composition, source, linear thermal expansion coefficient [10⁻⁶/K]
"LiNbO3 (in the basal plane, 298 K)", experimental, 15
Ni, experimental, 13
"SiC (ceramic, α, hot pressed, 323 K)", experimental, 2.5
"PbFe12O19 (powder, M-type hexaferrite, along c, 298 to 1273 K)", experimental, 18
"ZrSiO4 (zircon, 298 to 773 K)", experimental, 3.8
"YB2 (along a, 300 to 900 K)", experimental, 9.4
"Fe (Im-3m, δ, 1667 to 1775 K)", experimental, 24
"HgCl (along a, 100 K)", experimental, 44
"CdS (in the basal plane, 293 K)", experimental, 6
"U (along b, 298 to 573 K)", experimental, -3.5
"TiNi (martensite (monoclinic), shape-memory alloy)", experimental, 6.6
GaN (in the basal plane), experimental, 5.6
"Al2O3 (sapphire, derivative of smooth fit to measured expansion, along 59° from c axis, 500 K)", experimental, 7.3
"ZnO (P63mc, wurtzite, along c)", experimental, 2.9
"Zr0.92Y0.16O2.08 (8YSZ, taken as 8 mol% Y2O3)", experimental, 10
Mg (mean up to 100 C), experimental, 26
Au5Sn (ζ'), experimental, 18
"Ba8Cu4.5Si41.5 (Pm-3n, type-I clathrate, 150 to 300 K)", experimental, 7.1
"MgTiO3 (ceramic, commercial dielectric ceramic grade, 313 to 673 K)", experimental, 9.2
Si0.8Ge0.2 (1273 K), experimental, 5
Al18B4O33 (298 to 773 K), experimental, 3.9
Al2O3 (673 K), experimental, 7.3
"MgF2 (polycrystal, hot-pressed)", experimental, 11
NpAs (linear region above magnetic ordering), experimental, 10
"Mg (polycrystal, extruded, 99.9% purity)", experimental, 29
"BaMoO3 (mean coefficient, undoped)", experimental, 9.5
"Mg (hexagonal, in the basal plane, 298 K)", experimental, 27
"TiO2 (average over axes, (2a+c)/3, 299 to 728 K)", experimental, 9
Au (1000 K), experimental, 18
P2O5 (amorphous), experimental, 14
"Mg (hcp, 293 to 313 K)", experimental, 27
"ZrSiO4 (ceramic, zircon, 298 to 1173 K)", experimental, 3.3